Measurements on Fe3SnC (perovskite) yield a unit cell of a = 3.85 Å.
Measurements on Nd2Co7B3 (P6/mmm, 298 K) yield a unit cell of c = 12.767 Å.
By experiment, one obtains for FeP (MnP type, Pbnm setting) a unit cell of a = 5.785 Å, b = 5.177 Å, c = 3.089 Å.
Measurements on Ge3N4 (P63/m, β) yield a unit cell of a = 8.038 Å, c = 3.074 Å.